Bismuth iron chromium oxide (Bi₂FeCrO₆) and lanthanum gallate have band gaps of 1.5 and 4.4 eV, respectively.